CeRh has no band gap: it is a metal. The band gap of BiRh is 0 eV, as it is metallic.